{"formula": "TiCl2 (P-3m1, CdI2 type, suggested by susceptibility)", "source": "measured", "Néel temperature [K]": 85}
{"formula": "Cu(NH3)4SO4(H2O) (3D interchain ordering of antiferromagnetic chains)", "source": "measured", "Néel temperature [K]": 0.37}
{"formula": "NdBa2Cu3O6.1 (ordering of Cu-plane spins; chain Cu orders separately at lower temperature)", "source": "measured", "Néel temperature [K]": 430}
{"formula": "MnTiO3 (approximate)", "source": "measured", "Néel temperature [K]": 63}
{"formula": "FeOOH (β)", "source": "measured", "Néel temperature [K]": 273}
{"formula": "GdAgSn (P63/mmc, polycrystal, CaIn2 type, spin-glass-like transition at 15.3 K on further cooling)", "source": "measured", "Néel temperature [K]": 34.3}
{"formula": "(MnCl)LaNb2O7", "source": "measured", "Néel temperature [K]": 53}
{"formula": "FeMnO3 (Ia-3, bixbyite, approximate)", "source": "measured", "Néel temperature [K]": 36}